Experimental results

- NiB6O7(OH)6(H2O)5 (monoclinic, P21/b setting): unit cell (experimental) a = 8.936 Å, b = 21.755 Å, c = 7.194 Å